{"formula": "MgO (for Ba, 2173 to 2773 K)", "source": "experimental", "activation energy of diffusion [eV]": 3.5}
{"formula": "KCl (for H2, 453 to 693 K)", "source": "experimental", "activation energy of diffusion [eV]": 0.97}
{"formula": "YBa2Cu3O7 (film, chemical diffusion in molecular oxygen, c-axis oriented film on MgO, approximate, oxygen content variable, for O)", "source": "experimental", "activation energy of diffusion [eV]": 1.2}
{"formula": "InSb (concentration dependence not accounted for, for Cd)", "source": "experimental", "activation energy of diffusion [eV]": 1.75}
{"formula": "Si (for P)", "source": "experimental", "activation energy of diffusion [eV]": 2.81}
{"formula": "AgCl (for I, 580 to 721 K)", "source": "experimental", "activation energy of diffusion [eV]": 1.57}
{"formula": "LiGa (β, Li+ hopping energy, 50 atom% Li, non-BPP relaxation fit, for Li)", "source": "experimental", "activation energy of diffusion [eV]": 0.11}
{"formula": "Si (intrinsic, via acceptor (negatively charged) point defects, for As)", "source": "experimental", "activation energy of diffusion [eV]": 4.1}
{"formula": "NbH0.78 (β, from mean time-of-stay between jumps, for H)", "source": "experimental", "activation energy of diffusion [eV]": 0.22}
{"formula": "U (Cmcm, polycrystal, α, volume diffusion, alpha-phase range, for U)", "source": "experimental", "activation energy of diffusion [eV]": 1.83}
{"formula": "Ni (low concentration, for Al)", "source": "experimental", "activation energy of diffusion [eV]": 2.7753}
{"formula": "NaCl (intrinsic region, for Na)", "source": "experimental", "activation energy of diffusion [eV]": 1.9}
{"formula": "Ti (P63/mmc, α, for N, 1173 to 1773 K)", "source": "experimental", "activation energy of diffusion [eV]": 1.9622}
{"formula": "Fe (fcc, for N)", "source": "experimental", "activation energy of diffusion [eV]": 1.5004}
{"formula": "Ag (dilute impurity, for Zn)", "source": "experimental", "activation energy of diffusion [eV]": 1.81}
{"formula": "NaCl (for Na, 623 to 823 K)", "source": "experimental", "activation energy of diffusion [eV]": 0.767}
{"formula": "FeO (wüstite, self-diffusion, at fixed iron vacancy fraction, for Fe)", "source": "experimental", "activation energy of diffusion [eV]": 1.2055}
{"formula": "Al (chemical diffusion, 0.4-2.2 at.% Cu alloys, for Cu)", "source": "experimental", "activation energy of diffusion [eV]": 1.47}
{"formula": "Fe (α and δ, dilute solution, for S, 1023 to 1723 K)", "source": "experimental", "activation energy of diffusion [eV]": 2.09}
{"formula": "Be (P63/mmc, hcp, for Be, along c, 833 to 1321 K)", "source": "experimental", "activation energy of diffusion [eV]": 1.7}
{"formula": "SiO2 (amorphous, for D2, 673 to 1173 K)", "source": "experimental", "activation energy of diffusion [eV]": 0.46}
{"formula": "Ni (for Ni)", "source": "experimental", "activation energy of diffusion [eV]": 2.9488}
{"formula": "Si (amorphous, film, hydrogenated a-Si:H, cathodic dc glow discharge film, for D)", "source": "experimental", "activation energy of diffusion [eV]": 1.53}
{"formula": "HfC0.97 (for C, 2473 to 3073 K)", "source": "experimental", "activation energy of diffusion [eV]": 5.6504}